Values from experiment

By experiment, one obtains for CaSe (298 K) a formation enthalpy of -88 kcal/mol.